Measured properties

- Li (Im-3m, bcc, 295 K): resistivity (experimental) 9.3 μΩ cm
- Pt (99.999% pure, annealed, residual resistivity ratio 100, 300 K): resistivity (experimental) 11 μΩ cm
- MoAl3 (293 K): resistivity (experimental) 640 μΩ cm
- Ni0.83Fe0.17 (77 K): resistivity (experimental) 5.3 μΩ cm
- Pt (residual resistivity subtracted, 295 K): resistivity (experimental) 10 μΩ cm
- Rh3Te4 (C2/m, Cr3S4 type, 298 K): resistivity (experimental) 100 μΩ cm
- Au (298 K): resistivity (experimental) 2.4 μΩ cm
- Cu0.53Ni0.47 (wrought, nominal 55 wt% Cu, 298 K): resistivity (experimental) 52 μΩ cm
- TiN (cubic, 298 K): resistivity (experimental) 11 μΩ cm
- Mg (99.8% Mg, 298 K): resistivity (experimental) 4.5 μΩ cm
- Cu (773 K): resistivity (experimental) 5 μΩ cm
- W (residual resistivity subtracted, 100 K): resistivity (experimental) 0.92 μΩ cm